As measured, SrS2O3(H2O)5 (290 K) is found to have a density of 2.2 g/cm³.